Laboratory data

By experiment, one obtains for Mn11Si19 (congruent) a melting point of 1145 °C.
By experiment, one obtains for AlB12 (β) a melting point of 2214 °C.
By experiment, one obtains for Cu3Nb2O8 (approximate) a melting point of 970 °C.
Measurements on Co2Si (high-temperature phase) yield a melting point of 1334 °C.
By experiment, one obtains for KAlSi3O8 (high sanidine) a melting point of 1200 °C.
By experiment, one obtains for W2Re3 a melting point of 2987 °C.
Measurements on GaSb (F-43m, zincblende) yield a melting point of 712.1 °C.
By experiment, one obtains for IrF6 a melting point of 44 °C.
By experiment, one obtains for K3Cl(OH)2 (incongruent) a melting point of 448 °C.
By experiment, one obtains for RbF a melting point of 798 °C.
By experiment, one obtains for Sb2S3 a melting point of 550.5 °C.
By experiment, one obtains for Sr8YGe2Bi7Se24 a melting point of 792 °C.
Measurements on As2S3 (orpiment) yield a melting point of 310 °C.
By experiment, one obtains for NH4H2PO4 (I-42d, H2_2 tetragonal) a melting point of 190 °C.
By experiment, one obtains for PbCl2 (PbCl2 type) a melting point of 501 °C.
By experiment, one obtains for O2 (solid) a melting point of -218.9 °C.
Measurements on Mg2P2O7 yield a melting point of 1383 °C.
By experiment, one obtains for PbF4 a melting point of 600 °C.
By experiment, one obtains for LuScO3 (Yb-doped laser crystal) a melting point of 2450 °C.
By experiment, one obtains for TiN (Fm-3m, NaCl type, approximate) a melting point of 2930 °C.
Measurements on S (monoclinic I) yield a melting point of 119 °C.
By experiment, one obtains for MoOCl3 (monoclinic) a melting point of 297 °C.
Measurements on RbSr2I5 (2.5% Eu-doped) yield a melting point of 490 °C.
By experiment, one obtains for GeAsSe (incongruent) a melting point of 630 °C.
By experiment, one obtains for WC (hexagonal, approximate) a melting point of 2870 °C.
By experiment, one obtains for Zr2Ge3 a melting point of 1549 °C.
By experiment, one obtains for BeCl2 (orthorhombic) a melting point of 415 °C.
Measurements on Li (rounded to nearest 10 C) yield a melting point of 180 °C.
Measurements on BaBiBO4 (incongruent) yield a melting point of 780 °C.
By experiment, one obtains for Nb2C a melting point of 3090 °C.
By experiment, one obtains for Ni (99.6% purity) a melting point of 1453 °C.
By experiment, one obtains for MgO a melting point of 2862 °C.